Measured properties

In the laboratory, CdS (cubic) shows a unit cell of a = 5.818 Å.
In the laboratory, Cd (hP2) shows a unit cell of a = 2.98 Å.
According to lab measurements, TaP (I41md, β, NbAs type) has a unit cell of a = 3.319 Å, c = 11.341 Å.
According to lab measurements, MnTe (P63/mmc, NiAs type) has a unit cell of a = 4.132 Å, c = 6.712 Å.